Experimental results

In the laboratory, Pd20Sb7 (R-3, rhombohedral) shows a unit cell of a = 11.734 Å, c = 11.021 Å. In the laboratory, Al5CuHf2 (Pm-3m, cubic) shows a unit cell of a = 4.013 Å. In the laboratory, CuAlO2 (rhombohedral) shows a unit cell of a = 2.864 Å, c = 16.95 Å. According to lab measurements, RbDyP2O7 (NaFeP2O7 (I) type) has a unit cell of a = 7.7 Å, b = 11.001 Å, c = 8.676 Å. According to lab measurements, FeSi2 (β, orthorhombic, 300 K) has a unit cell of a = 9.879 Å, b = 7.799 Å, c = 7.839 Å. In the laboratory, Mo2C (hexagonal close-packed) shows a unit cell of a = 3.007 Å, c = 4.729 Å. In the laboratory, Fe(H2O)6SnCl6 (S6_1) shows a unit cell of a = 10.7 Å, c = 10.97 Å. In the laboratory, Co (Fm-3m, fcc, foil, fitted with fcc structure) shows a unit cell of a = 3.537 Å. In the laboratory, Mn3SbN (P4/mmm, polycrystal, tetragonal antiperovskite, 298 K) shows a unit cell of a = 4.18 Å, c = 4.277 Å. According to lab measurements, CeSb (Fm-3m, B1) has a unit cell of a = 6.388 Å. In the laboratory, Mo5O14 shows a unit cell of a = 46 Å, b = 23 Å, c = 3.937 Å. In the laboratory, Li0.186La0.938ScO3 (polycrystal, orthorhombic perovskite, nominal Li0.45La0.85ScO3; axes as printed, c longest (Pbnm-type setting), 298 K) shows a unit cell of a = 5.679 Å, b = 5.795 Å, c = 8.096 Å. In the laboratory, CaAlSiN3 shows a unit cell of a = 9.802 Å, b = 5.651 Å, c = 5.063 Å. In the laboratory, (NH4)2PtCl6 (Fm-3m, K2PtCl6 type) shows a unit cell of a = 9.858 Å. According to lab measurements, NdVO3 (orthorhombic perovskite, Pbnm, 298 K) has a unit cell of a = 5.451 Å, b = 5.582 Å, c = 7.738 Å. In the laboratory, KFe3(SO4)2(OH)6 (R-3m, jarosite, along a) shows a unit cell of a = 7.315 Å. In the laboratory, Cu3Al (Fm-3m, β1, BiF3 type, listed for 300-600 C) shows a unit cell of a = 5.84 Å. According to lab measurements, NaAl11O17 (P63/mmc, β-alumina, about 25% excess soda) has a unit cell of a = 5.594 Å, c = 22.53 Å. According to lab measurements, HBO2 (α, orthorhombic, 143 K) has a unit cell of a = 9.703 Å, b = 6.13 Å, c = 8.019 Å. According to lab measurements, NaAlSi2O6 (jadeite, nearly pure natural crystal) has a unit cell of a = 9.418 Å, b = 8.562 Å, c = 5.219 Å. In the laboratory, CdLa2S4 (I-43d, Th3P4 type) shows a unit cell of a = 8.703 Å. According to lab measurements, AlY (Pm-3m, CsCl type, 298 K) has a unit cell of a = 3.754 Å. In the laboratory, Mn3O4 (I41/amd, hausmannite) shows a unit cell of a = 5.765 Å, c = 9.442 Å. According to lab measurements, YBa2Cu2.7Co0.3O7.09 (tetragonal 1-2-3) has a unit cell of a = 3.871 Å, c = 11.68 Å.